As measured, Cd is found to have a work function of 4.1 eV.

As measured, SnO2 (film, F-doped, degenerate transparent conductor (FTO)) is found to have a work function of 4.9 eV.

W ((112) face) was studied experimentally, and its work function equals 4.7 eV.

BiFeO3 was studied experimentally, and its work function equals 4.8 eV.

As measured, V (polycrystal, preferred literature value) is found to have a work function of 4.5 eV.

Au (polycrystal or average over low-index faces) was studied experimentally, and its work function equals 5.4 eV.

As measured, MoO2 (film, polycrystalline) is found to have a work function of 5.9 eV.

As measured, Mg is found to have a work function of 3.8 eV.

SbSI (p-type) was studied experimentally, and its work function equals 5 eV.

As measured, HfC ((100) face, 2000 K) is found to have a work function of 3.3 eV.

As measured, W ((411) face, annealed tip) is found to have a work function of 4.4 eV.

As measured, Pd (polycrystal) is found to have a work function of 5.2 eV.

As measured, Cs2CO3 (film, buffer layer before thermal annealing) is found to have a work function of 3.5 eV.

As measured, Ag (average over several experimental determinations) is found to have a work function of 4.3 eV.

As measured, VC (298 K) is found to have a work function of 3.9 eV.

Al ((001) face, fcc) was studied experimentally, and its work function equals 4.4 eV.

As measured, Ir ((111) face) is found to have a work function of 5.7 eV.

As measured, Rb (value at 0 K) is found to have a work function of 2.1 eV.

As measured, W ((012) face, bcc) is found to have a work function of 4.4 eV.

ZrO2 (activated, 1700 to 2000 K) was studied experimentally, and its work function equals 3.1 eV.

As measured, W ((111) face) is found to have a work function of 4.3 eV.

As measured, Al (average over several experimental determinations) is found to have a work function of 4.2 eV.

Rh (apparent Richardson value, uncorrected for temperature dependence) was studied experimentally, and its work function equals 4.8 eV.

Al (film, metal gate) was studied experimentally, and its work function equals 4.1 eV.